Experimental results

InAs (6-coordinate, high-pressure phase) was studied experimentally, and its bulk modulus equals 40.6 GPa.
CsPbI3 (Pnma, orthorhombic Pnma, 298 K) was studied experimentally, and its bulk modulus equals 27.7 GPa.
SiO2 (amorphous, vitreous silica) was studied experimentally, and its bulk modulus equals 33 GPa.
As measured, Cr2GaC is found to have a bulk modulus of 188 GPa.
As measured, ThAs is found to have a bulk modulus of 118 GPa.
MgF2 (298 K) was studied experimentally, and its bulk modulus equals 102 GPa.
MgAl2O4 (Fd-3m, spinel) was studied experimentally, and its bulk modulus equals 196 GPa.
NaI was studied experimentally, and its bulk modulus equals 16.1 GPa.
Ni (unmagnetised, soft, approximate value, 293 K) was studied experimentally, and its bulk modulus equals 177.3 GPa.
Ag (300 K) was studied experimentally, and its bulk modulus equals 103.8 GPa.
Si was studied experimentally, and its bulk modulus equals 100.7 GPa.
As measured, Fe (Im-3m, α (bcc), 300 K) is found to have a bulk modulus of 167 GPa.
NaCl (adiabatic, 766 K) was studied experimentally, and its bulk modulus equals 19.67 GPa.
MgAl2O4 (polycrystal, cubic, isotropic average from single-crystal data, 293 K) was studied experimentally, and its bulk modulus equals 195 GPa.
Ti2AlC (MAX phase, hexagonal) was studied experimentally, and its bulk modulus equals 144 GPa.
MgO (Fm-3m, periclase, isothermal, K' fixed at 4.15, 298 K) was studied experimentally, and its bulk modulus equals 160 GPa.
LiF (Fm-3m, rock salt, adiabatic, Hill average from single-crystal constants, 298 K) was studied experimentally, and its bulk modulus equals 69.77 GPa.
As4S3 (dimorphite, isothermal) was studied experimentally, and its bulk modulus equals 17 GPa.
SiC was studied experimentally, and its bulk modulus equals 227 GPa.
As measured, MgSiO3 (orthopyroxene, adiabatic) is found to have a bulk modulus of 104 GPa.
As measured, Ta (from single-crystal elastic constants, 300 K) is found to have a bulk modulus of 196.1 GPa.
Rb (Im-3m, bcc) was studied experimentally, and its bulk modulus equals 2.92 GPa.
As measured, InN (P63mc, wurtzite) is found to have a bulk modulus of 125 GPa.
As measured, SiO2 (P42/mnm, stishovite (rutile)) is found to have a bulk modulus of 300 GPa.
As measured, NaCl (Fm-3m, rocksalt (B1), possibly corrected for zero-point motion) is found to have a bulk modulus of 26.6 GPa.
SiO2 (quartz, Voigt-Reuss-Hill average from single-crystal elastic constants) was studied experimentally, and its bulk modulus equals 40.4 GPa.
As measured, Fe81.6Ga18.4 (Galfenol, typical value) is found to have a bulk modulus of 125 GPa.
As measured, Ca (Fm-3m, fcc) is found to have a bulk modulus of 17 GPa.
Ge (Fd-3m, diamond structure) was studied experimentally, and its bulk modulus equals 77 GPa.
Mg was studied experimentally, and its bulk modulus equals 36.9 GPa.
Al (measurement temperature between 1 and 300 K) was studied experimentally, and its bulk modulus equals 72.2 GPa.
As measured, Al2SiO5 is found to have a bulk modulus of 156 GPa.